Laboratory data

## MnSiO3 (pyroxmangite)
Experimental results
density: 3.8 g/cm³

## MgHAsO4(H2O)7 (roesslerite)
Experimental results
density: 1.9 g/cm³

## ZnS (F-43m, zincblende, natural dark brown, well crystallised)
Experimental results
density: 4.1 g/cm³

## Al2O3 (R-3c, corundum, ruby gemstone)
Experimental results
density: 4 g/cm³

## NaCa2Si4O10F (P-1, agrellite, natural mineral, specific gravity)
Experimental results
density: 2.9 g/cm³

## Tm (293 K)
Experimental results
density: 9.3 g/cm³

## NbCl3 (293 K)
Experimental results
density: 3.6 g/cm³

## Na2ZnSiO4 (Pc)
Experimental results
density: 3.4 g/cm³

## Cu2P
Experimental results
density: 6.4 g/cm³

## FeI2
Experimental results
density: 5.3 g/cm³

## Tm (hcp)
Experimental results
density: 9.3 g/cm³

## Cd2Hg2Br2S2 (orthorhombic, calculated from X-ray cell)
Experimental results
density: 7.3 g/cm³

## U (γ, body-centered cubic)
Experimental results
density: 18 g/cm³

## LiNiO2 (R-3m, layered rhombohedral)
Experimental results
density: 4.8 g/cm³

## SiO2 (low tridymite (orthorhombic))
Experimental results
density: 2.3 g/cm³

## SiC (polycrystal, CVD, 99.9995% purity)
Experimental results
density: 3.2 g/cm³

## TaC (theoretical full density)
Experimental results
density: 14 g/cm³

## KAl(SO4)2(H2O)11 (kalinite, monoclinic, specific gravity of mineral)
Experimental results
density: 1.8 g/cm³

## CeB6 (288 K)
Experimental results
density: 4.7 g/cm³

## Se (P3121, hexagonal)
Experimental results
density: 4.8 g/cm³

## Pb3(PO4)2 (C2/c)
Experimental results
density: 7.5 g/cm³

## PbSeO3 (molybdomenite)
Experimental results
density: 7.1 g/cm³

## Sb0.668Bi0.332
Experimental results
density: 7.9 g/cm³

## Y2SiO5
Experimental results
density: 4.5 g/cm³

## CuBr2 (monoclinic, 298 K)
Experimental results
density: 4.8 g/cm³

## K2O (cubic, listed as specific gravity, 293 K)
Experimental results
density: 2.3 g/cm³

## CuGaSe2 (I-42d, chalcopyrite)
Experimental results
density: 5.6 g/cm³

## Cu(UO2)2(SO4)2(OH)2(H2O)8 (johannite, measured specific gravity)
Experimental results
density: 3.3 g/cm³

## FeSO4(H2O) (C2/c, szomolnokite, from X-ray cell)
Experimental results
density: 3.1 g/cm³

## Sr2NaNb5O15 (tungsten bronze)
Experimental results
density: 5 g/cm³

## B6As (R-3m, boron carbide type, rhombohedral, 300 K)
Experimental results
density: 3.6 g/cm³

## HfTe5 (Cmcm)
Experimental results
density: 6.9 g/cm³